Experimental results

As measured, NpBi (Fm-3m, NaCl type, to CsCl type, 298 K) is found to have a transition pressure of 8 GPa.
Si (Ia-3, Si-III (BC8), to rhombohedral R8, on pressure increase, approximate) was studied experimentally, and its transition pressure equals 2 GPa.
As measured, FeI2 (insulator to metal, no structural change) is found to have a transition pressure of 23 GPa.
As measured, Fe0.8Mn0.1Cd0.05In0.05PSe3 (R-3, to quasi-isostructural collapsed phase, nominal composition) is found to have a transition pressure of 12 GPa.
As measured, KHSO4 (I, to IV, 491.6 K) is found to have a transition pressure of 0.29 GPa.
As measured, FePO4 (P3121, α, berlinite, approximate, static compression, to undetermined high-pressure structure) is found to have a transition pressure of 3 GPa.
As measured, KCN (II, to IV, 293 K) is found to have a transition pressure of 2 GPa.
As measured, GaP (approximate, NaCl pressure scale) is found to have a transition pressure of 22 GPa.
As measured, Si (Fd-3m, diamond (Si I), to beta-Sn structure (Si II), approximate) is found to have a transition pressure of 11 GPa.
As measured, AlPO4 (α (berlinite), to orthorhombic o-AlPO4) is found to have a transition pressure of 13 GPa.
As measured, Al2O3 (Rh2O3(II)-type, to CaIrO3-type, laser-heated and quenched) is found to have a transition pressure of 130 GPa.
Sc (P63/mmc, hcp (hP2-Mg type), to incommensurate host-guest structure tI10.6, 298 K) was studied experimentally, and its transition pressure equals 20 GPa.